Task: give the experimental result for UGeSe (I4/mmm, powder, UGeTe type).
Answer: magnetic order antiferromagnetic

Q: What magnetic order has been measured for CaCo2P2 (I4/mmm, powder, ThCr2Si2 type)?
A: antiferromagnetic.